Experimental results

compound, source, linear thermal expansion coefficient [10⁻⁶/K]
"Ti0.884Zr0.116 (well-annealed alloy, provisional value, 600 K)", measured, 9.3
ZrB2 (293 to 1373 K), measured, 6.88
"GeO2 (amorphous, 298 K)", measured, 6.9
"Ga2O3 (β, mean, below room temperature, along [001])", measured, 4.2
Mg (hexagonal), measured, 26
"(Bi0.95Zr0.05)0.85Y0.15O1.5 (ceramic, oxygen excess, O1.5+delta, 710 to 1120 K)", measured, 16.6
"Sr2FeMoO6 (perovskite, oxygen-deficient, in N2, 300 to 1173 K)", measured, 14
"Gd3Ga5O12 (Ia-3d, garnet)", measured, 9.2
"InSb (F-43m, zincblende, 293 K)", measured, 5
FeAl (873 K), measured, 21
"Cr2(MoO4)3 (orthorhombic Sc2(WO4)3 type, along c, 693 to 1023 K)", measured, -1.75
"SrMoO4 (I41/a, powder, scheelite, along c, 923 K)", measured, 26.15
SrAl2Si2O8 (monocelsian), measured, 2.7
"BaBi10B6O25 (polycrystal, crystallised from stoichiometric glass, 293 to 573 K)", measured, 9.7
"CdSe (P63mc, wurtzite, along c, 300 K)", measured, 2.45
"Cu (mean coefficient, 273 to 373 K)", measured, 16.5
GaSb, measured, 6.2
"CaSiO3 (wollastonite, along b, 298 to 923 K)", measured, 6.23
"MgO (ceramic, periclase, mean up to 100 C)", measured, 11.7
"Mn (I-43m, polycrystal, alpha, 83 to 273 K)", measured, 15.9
ZrB2 (298 to 1273 K), measured, 6.8
"Pu (C2/m, β, mean over phase range, on heating)", measured, 29
"LiAlSi3O8 (polycrystal, 293 to 673 K)", measured, 0
LaCr0.9Co0.1O3, measured, 13.1